Measured properties

When Al11La3 (low-temperature orthorhombic) is measured, the unit cell is a = 4.431 Å, b = 13.142 Å, c = 10.132 Å.
When CaWO4 (I41/a, powder, scheelite, 620 K) is measured, the unit cell is a = 5.259 Å, c = 11.434 Å.
When AuSn2 (orthorhombic) is measured, the unit cell is a = 6.85 Å, b = 7 Å, c = 11.78 Å.
Researchers measured Ni2InSbO6 (ilmenite type) and found that its unit cell is a = 5.217 Å.
Researchers measured C40NbCl5.2 (stage 3 graphite intercalation compound, c-axis identity period (layer repeat)) and found that its unit cell is c = 16.21 Å.
Researchers measured GdAu2Si2 (I4/mmm, powder, ThCr2Si2 type) and found that its unit cell is a = 4.244 Å.
When MgBr2 (hexagonal) is measured, the unit cell is a = 3.818 Å, c = 6.202 Å.
Researchers measured Al4(OH)8Si4O10(H2O)4 (halloysite (endellite)) and found that its unit cell is a = 5.15 Å, b = 8.9 Å.
When Hg2Te2O7 (α, monoclinic) is measured, the unit cell is a = 12.91 Å, b = 7.407 Å, c = 13.256 Å.
When PdSb2 (Pa-3, pyrite) is measured, the unit cell is a = 6.459 Å.
Researchers measured Sn (semiconducting form, 298 K) and found that its unit cell is a = 6.489 Å.
Researchers measured Mo4.16V1.34Nb0.5Te1.82O19.82 (powder, M2, distorted HTB type, composition from refined site occupancies, Mo/Nb split fixed) and found that its unit cell is a = 12.629 Å, b = 7.292 Å, c = 4.012 Å.
When S (γ, monoclinic S8) is measured, the unit cell is a = 8.25 Å, b = 13.14 Å, c = 8.51 Å.
When Cu2FeSn3S8 (rhodostannite, tetragonal) is measured, the unit cell is c = 10.31 Å.
Researchers measured NiGeF6(H2O)6 (R-3m) and found that its unit cell is a = 9.45 Å, c = 9.8 Å.
When Cu (Fm-3m, fcc, 298 K) is measured, the unit cell is a = 3.6 Å.